Rb2Cr3As3 is metallic, so its band gap is 0 eV. K2Cr3As3 is metallic, so its band gap is 0 eV. Chromium heminitride (Cr2N) has no band gap: it is a metal. For lanthanum chromium oxide, the band gap is 3.21 eV.